MnSi (conical structure, ferromagnetic above 6 kG) by measurement -> saturation moment per atom 0.2 μB
NiMn2O4 (spinel) by measurement -> saturation moment per atom 0.25 μB
Gd2Fe17 (R-3m, polycrystal, Th2Zn17 type, at room temperature, not ground state, 300 K) by measurement -> saturation moment per atom 0.93 μB
Gd6Mn23 (in applied field of 50 kOe, 4.2 K) by measurement -> saturation moment per atom 1.9 μB
Sc0.76In0.24 (disordered solid solution, approximate, printed per Sc atom) by measurement -> saturation moment per atom 0.038 μB
Co (Fm-3m, fcc) by measurement -> saturation moment per atom 1.7 μB
ErFe4B (in 1.8 T, 4.2 K) by measurement -> saturation moment per atom 0.35 μB
La2Fe14B (4.2 K) by measurement -> saturation moment per atom 1.8 μB
Cu0.5Co0.5Fe1.95Gd0.05O4 (powder, spinel, room-temperature value, 298 K) by measurement -> saturation moment per atom 0.32 μB
Fe72Pt28 (atomically ordered, 4.2 K) by measurement -> saturation moment per atom 2.1 μB
MnAu4 (I4/m, Ni4Mo type, ordered state, 0 K) by measurement -> saturation moment per atom 0.83 μB
GdAl2 (Fd-3m, C15) by measurement -> saturation moment per atom 2.4 μB